[measured] Os (293 K): density = 22.45 g/cm³
[measured] Cu2MnSnSe4 (tetragonal, X-ray density): density = 5.42 g/cm³
[measured] SiO2 (α): density = 2.6 g/cm³
[measured] Cs2CO3 (298 K): density = 4.2 g/cm³
[measured] Al2(PO4)(OH)3(H2O) (senegalite, orthorhombic): density = 2.551 g/cm³
[measured] CeO2: density = 7.26 g/cm³
[measured] NaAlSi2O6 (clinopyroxene, 298 K): density = 3.35 g/cm³
[measured] Mg3Si4O10(OH)2 (talc, specific gravity): density = 2.8 g/cm³
[measured] Ca3Ge(OH)6(SO4)2(H2O)3 (schaurteite): density = 2.64 g/cm³
[measured] Na2Si2O5 (P21/c, β): density = 2.56 g/cm³
[measured] EuGa2As2 (monoclinic, calculated from X-ray cell, 100 K): density = 6.192 g/cm³
[measured] RbMnBr3 (P63/mmc, CsNiCl3 type): density = 4 g/cm³
[measured] Ca3(BO3)2: density = 3.1 g/cm³
[measured] Al2SiO5 (Pnnm, andalusite): density = 3.16 g/cm³
[measured] U3O8 (Amm2, α): density = 8.39 g/cm³
[measured] P (red phosphorus, type IV, prepared at 555 C for 48 h): density = 2.33 g/cm³
[measured] HgTe (F-43m, coloradoite): density = 8.04 g/cm³
[measured] Be (fibre or wire): density = 1.8 g/cm³
[measured] Tl2SnS3 (monoclinic, calculated from lattice parameters): density = 6.3 g/cm³
[measured] KMg(SO4)Cl(H2O)3 (kainite, printed as specific gravity): density = 2.15 g/cm³
[measured] CuSmPbS3 (orthorhombic, calculated from lattice parameters): density = 6.42 g/cm³
[measured] Fe3(AsO4)2(H2O)8 (P-1, symplesite): density = 3.01 g/cm³
[measured] ZrB2: density = 6.11 g/cm³
[measured] Pb2FeV3O11 (powder): density = 5.52 g/cm³